Laboratory data

Researchers measured WBe22 (cubic, theoretical density) and found that its density is 3.23 g/cm³.
When Ba3Ga4Sb5 (orthorhombic, calculated from X-ray cell) is measured, the density is 5.93 g/cm³.
Researchers measured CuI (F-43m, marshite) and found that its density is 5.67 g/cm³.
Researchers measured W1.17N (R-3m, δ_R^VI, calculated from lattice constants, approximate composition) and found that its density is 13.6 g/cm³.
When Co (Fm-3m, α, fcc, high-temperature phase) is measured, the density is 8.7 g/cm³.
Researchers measured InSn2Bi3Se8 (monoclinic, calculated from X-ray cell) and found that its density is 6.954 g/cm³.
Researchers measured Sn (white, printed as specific gravity) and found that its density is 7.31 g/cm³.
Researchers measured PuSi2 (pycnometric) and found that its density is 9.12 g/cm³.
When Mg3Si2O5(OH)4 (chrysotile) is measured, the density is 2.4 g/cm³.
Researchers measured Ag3SbS3 (pyrargyrite) and found that its density is 5.76 g/cm³.
Researchers measured K2Cr2O7 and found that its density is 2.692 g/cm³.
Researchers measured Mg3Si4O10(OH)2 (C2/c, talc 2M) and found that its density is 2.8 g/cm³.
When Cd (initial density of shock-compression samples) is measured, the density is 8.64 g/cm³.
When LiOH (293 K) is measured, the density is 1.46 g/cm³.
When Ti (β, bcc, 1173 K) is measured, the density is 4.32 g/cm³.
Researchers measured Sm (rhombohedral, 293 K) and found that its density is 7.54 g/cm³.
When Na0.47Ca0.53Al1.53Si2.47O8 (plagioclase) is measured, the density is 2.68 g/cm³.
When Ni (Fm-3m, fcc) is measured, the density is 8.903 g/cm³.
When BeO is measured, the density is 3.06 g/cm³.
Researchers measured Fe3O4 (Fd-3m, magnetite, 298 K) and found that its density is 5.08 g/cm³.
Researchers measured Li9Ge4 (Cmcm, directly measured, not X-ray density) and found that its density is 2.62 g/cm³.
When Cu1.38Mo3S4 (R-3, CoMo3S4 type, 298 K) is measured, the density is 5.98 g/cm³.
When N2 (α-cubic, 20.6 K) is measured, the density is 1.0265 g/cm³.
Researchers measured ZrC0.98 (NaCl type) and found that its density is 6.572 g/cm³.